Tl3AsSe3 (n_infinity, electronic long-wavelength limit, along c) by measurement -> refractive index 3.2
Mg2(UO2)(CO3)3(H2O)18 (P21/c, at 589 nm, bayleyite, synthetic, greatest principal value) by measurement -> refractive index 1.5
Au (at 193.4 nm, 298 K) by measurement -> refractive index 1.3
Na2CO3 (at 589 nm, least principal value) by measurement -> refractive index 1.4